Q: What elastic constant C16 has been measured for CaMoO4 (powellite, 298 K)?
A: -13.5 GPa.